Laboratory data

formula & method & activation energy of diffusion [kJ/mol] \\
\hline
Zn (for Zn) & experiment & 92 \\
Ag (lattice diffusion, for Ag) & experiment & 192 \\
Zr (for W, 1173 to 1523 K) & experiment & 234 \\
Fe (fcc, for Ni) & experiment & 276 \\